Laboratory data

Researchers measured W (bcc, 298 K) and found that its resistivity is 5.26 μΩ cm.
When Cu (conductor metal, 293 K) is measured, the resistivity is 1.724 μΩ cm.
Researchers measured Pb (approximate value, technical metal, 293 K) and found that its resistivity is 21 μΩ cm.
Researchers measured Al (298 K) and found that its resistivity is 2.677 μΩ cm.
Researchers measured Ir (291 K) and found that its resistivity is 5.29 μΩ cm.
Researchers measured Al (electrical conductor grade, 293 K) and found that its resistivity is 2.8264 μΩ cm.
Researchers measured ZrB (film, deposited film, may depend on deposition, 293 K) and found that its resistivity is 30 μΩ cm.
When Sr2FeMoO6 (double perovskite, approximate) is measured, the resistivity is 400 μΩ cm.
Researchers measured YC2 (I4/mmm, polycrystal, CaC2 type, hot-pressed, 3-20% porosity, 293 K) and found that its resistivity is 30 μΩ cm.
Researchers measured Fe0.512Ni0.488 (50Ni-Fe wt%) and found that its resistivity is 45 μΩ cm.
When Sn (body-centred tetragonal, 298 K) is measured, the resistivity is 11.5 μΩ cm.
Researchers measured Fe (ideal resistivity, 77 K) and found that its resistivity is 0.57 μΩ cm.
When VSi2 (along [10-10], 293 K) is measured, the resistivity is 59.64 μΩ cm.
When Fe16N2 (film, α''-martensite, bct) is measured, the resistivity is 30 μΩ cm.
Researchers measured Ba (293 K) and found that its resistivity is 33.2 μΩ cm.
When Cu0.9695Pd0.0305 (400 K) is measured, the resistivity is 5.08 μΩ cm.
Researchers measured LaNiO3 (approximate, 300 K) and found that its resistivity is 300 μΩ cm.
Researchers measured Ga (orthorhombic, along b, 293 K) and found that its resistivity is 8.1 μΩ cm.
Researchers measured Rb (273.15 K) and found that its resistivity is 11.28 μΩ cm.
When Cu0.140Au0.860 (400 K) is measured, the resistivity is 8.28 μΩ cm.
When WSi2 (film, co-sputtered, sintered at 1000 °C) is measured, the resistivity is 70 μΩ cm.
Researchers measured Ni (150 K) and found that its resistivity is 2.69 μΩ cm.
Researchers measured Er and found that its resistivity is 85.5 μΩ cm.
Researchers measured ZrBe13 (cubic) and found that its resistivity is 16.1 μΩ cm.